Reported measurements

Measurements on Na (298 K) yield a standard entropy of 51.28 J/(mol K).
By experiment, one obtains for MgO (cubic) a standard entropy of 27 J/(mol K).
By experiment, one obtains for AgBr (bromargyrite, 298 K) a standard entropy of 107.1 J/(mol K).
Measurements on VB2 (298.15 K) yield a standard entropy of 30.12 J/(mol K).